Tl₄CdI₆ has a 2.8 eV band gap. How wide is the band gap in Tl₃NbS₄? It's about 2.58 eV.